## Rb2NbOCl5 (cubic)
Lab-measured results
unit cell: a = 10.01 Å

## MgSiO3 (low-clinoenstatite)
Lab-measured results
unit cell: a = 9.604 Å, b = 8.815 Å, c = 5.17 Å

## CrO(OH) (orthorhombic)
Lab-measured results
unit cell: a = 4.861 Å, b = 4.292 Å, c = 2.96 Å

## CdGa2S4 (I-4)
Lab-measured results
unit cell: a = 5.553 Å, c = 10.172 Å

## CoPSe (pararammelsbergite type, 298 K)
Lab-measured results
unit cell: a = 5.548 Å

## YSF (P63/mmc, hexagonal β)
Lab-measured results
unit cell: a = 4.062 Å, c = 16.693 Å

## NiS (β, NiAs type)
Lab-measured results
unit cell: a = 3.439 Å, c = 5.348 Å

## Mg6Si7Cu16 (Fm-3m, Th6Mn23 type)
Lab-measured results
unit cell: a = 11.65 Å